## CoSi2 (Fm-3m, CaF2 type (C1))
Lab-measured results
unit cell: a = 5.367 Å

## SiO2 (α-tridymite, triclinic (pseudo-orthorhombic))
Lab-measured results
unit cell: a = 9.932 Å, b = 17.216 Å, c = 81.864 Å